Experiments find that C (film, diamond, boron-doped nanocrystalline CVD film) has a refractive index of 2.4. Experiments find that FeWO4 (P2/c, at 589 nm, ferberite, least principal value) has a refractive index of 2.31. Experiments find that MgAl(SO4)2F(H2O)14 (at 589 nm, svyazhinite, middle principal value) has a refractive index of 1.439. Experiment gives P (red, long-wavelength limit) a refractive index of 2.6. Experiment gives BaMnF4 (middle principal value) a refractive index of 1.502. Experiments find that CdSe (at 1000 nm, hexagonal, in the basal plane, 298 K) has a refractive index of 2.5502. Experiment gives SiC (P63mc, at 2431 nm, 6H) a refractive index of 2.53. Experiment gives NaAl2(OH)2Si3AlO10 (at 589 nm, paragonite, middle principal value) a refractive index of 1.599. Experiment gives Zn2SiO4 a refractive index of 1.72. Experiment gives W (at 4762 nm) a refractive index of 4.7. Experiment gives Co3(AsO4)2(H2O)8 (C2/m, at 589 nm, erythrite, natural mineral, middle principal value) a refractive index of 1.663. Experiments find that KAl2(PO4)2OH(H2O)2 (at 589 nm, orthorhombic, middle principal value) has a refractive index of 1.541.